Reported measurements

Experiments find that V3Si (Pm-3n, A15, Cr3Si type) has a linear thermal expansion coefficient of 8 10⁻⁶/K.
Experiments find that ZrO2 (approximate mean up to 1000 C) has a linear thermal expansion coefficient of 7.2 10⁻⁶/K.
Experiment gives TiO2 (along c, 300 to 673 K) a linear thermal expansion coefficient of 10.1 10⁻⁶/K.
Experiment gives Zr (in the basal plane, 600 K) a linear thermal expansion coefficient of 5.2 10⁻⁶/K.
Experiment gives CuInSe2 (I-42d, chalcopyrite, along a) a linear thermal expansion coefficient of 11 10⁻⁶/K.
Experiments find that FeS (293 to 1273 K) has a linear thermal expansion coefficient of 22.1 10⁻⁶/K.
Experiments find that V2O5 (orthorhombic, axis setting with b = 4.37 A, along c, 300 K) has a linear thermal expansion coefficient of -2.2 10⁻⁶/K.
Experiment gives BaZrO3 (perovskite, dry Ar, 303 to 1273 K) a linear thermal expansion coefficient of 8.02 10⁻⁶/K.
Experiments find that Yb (α, 297 K) has a linear thermal expansion coefficient of 26.3 10⁻⁶/K.
Experiments find that SiC (hexagonal, along c) has a linear thermal expansion coefficient of 4.7 10⁻⁶/K.
Experiments find that SrTiO3 (cubic perovskite, 293 K) has a linear thermal expansion coefficient of 10.3 10⁻⁶/K.
Experiment gives Al2O3 (ceramic, 99.9% alumina, transparent grade, 298 to 473 K) a linear thermal expansion coefficient of 6.5 10⁻⁶/K.
Experiment gives V (20 K) a linear thermal expansion coefficient of 0.13 10⁻⁶/K.
Experiment gives Al6Si2O13 (mullite, along b, 298 to 873 K) a linear thermal expansion coefficient of 5.7 10⁻⁶/K.
Experiments find that V (body-centered cubic, 296 to 773 K) has a linear thermal expansion coefficient of 9.61 10⁻⁶/K.
Experiments find that SrTiO3 (cubic) has a linear thermal expansion coefficient of 8.3 10⁻⁶/K.